| Crystal | Gap (eV) |
|---|---|
| GeTe | 0.7 |
| Te2I | 0.69 |